Laboratory data

formula	density (lab-measured) [g/cm³]
Pb4FeSb6S14 (jamesonite, calculated from lattice constants)	5.7
CoF3	3.9
Lu	9.9
CeCO3F (bastnaesite)	5